| formula | piezoelectric coefficient e13 [C/m²], experimental |
|---|---|
| BaMgF4 (isothermal, 293 K) | 0.063 |